Laboratory data

SiO2 (at 394 nm, quartz, along c, 296 K) | measured | refractive index 1.568
PbF2 (film, at 350 nm) | measured | refractive index 1.8
CsI (at 310 nm, at luminescence peak) | measured | refractive index 1.95
CaCO3 (R-3c, at 630 nm, calcite, in the basal plane) | measured | refractive index 1.658
PbF2 (film, at 550 nm, substrate at 30 C) | measured | refractive index 1.75
(NH4)2SO4 (at 589 nm, orthorhombic, greatest principal value, 298 K) | measured | refractive index 1.533
TiO2 (film, mean over transparent range 0.4-9 um) | measured | refractive index 2.3
C (P63/mmc, at 620 nm, graphite, in the basal plane) | measured | refractive index 2.601
RbClO4 (at 589 nm, single value) | measured | refractive index 1.4701
Si3N4 (amorphous, transparent range) | measured | refractive index 2
C (Fd-3m, at 589 nm, diamond, relative to air, 293 K) | measured | refractive index 2.417
NH4Co(NH3)2(NO2)4 | measured | refractive index 1.78
Ca4Al2O6Br2(H2O)10 (at 589 nm, hexagonal, in the basal plane) | measured | refractive index 1.556
BaTiO3 (at 546 nm, tetragonal, in the basal plane) | measured | refractive index 2.44
ZrSiO4 (at 589 nm, zircon, greatest principal value) | measured | refractive index 1.98
PbSiO3 (at 589 nm, middle principal value) | measured | refractive index 1.961
Cu3(CO3)2(OH)2 (at 589 nm, azurite, biaxial crystal) | measured | refractive index 1.758
LiTaO3 (at 850 nm, in the basal plane, 293 K) | measured | refractive index 2.1484
CaSO4(H2O)2 (at 486 nm, gypsum, middle principal value, 378 K) | measured | refractive index 1.5243
BeSO4(H2O)4 (I4/mcm, in the basal plane) | measured | refractive index 1.472
Na2ZrSi3O9(H2O)2 (at 589 nm, catapleiite, greatest principal value) | measured | refractive index 1.629
Au (film, at 700 nm) | measured | refractive index 0.13
MnBO3H (at 589 nm, sussexite, middle principal value) | measured | refractive index 1.728
CaZn(CO3)2 (R-3, at 589 nm, minrecordite (dolomite type), in the basal plane) | measured | refractive index 1.75
CsF (at 750 nm, cubic) | measured | refractive index 1.474
Nd0.05Y0.95Al3(BO3)4 (at 578 nm, in the basal plane) | measured | refractive index 1.782
PbSO4 (at 589 nm, anglesite, greatest principal value) | measured | refractive index 1.8929
FeTa2O6 (at 589 nm, tapiolite, least principal value) | measured | refractive index 2.27
KNbO3 (at 488 nm, orthorhombic, along b, 298 K) | measured | refractive index 2.419
Al2O3 (293 K) | measured | refractive index 1.75
Sr0.75Ba0.25Nb2O6 (at 633 nm, tetragonal tungsten bronze, in the basal plane, 298 K) | measured | refractive index 2.312
FeWO4 (P2/c, at 671 nm, ferberite, least principal value) | measured | refractive index 2.255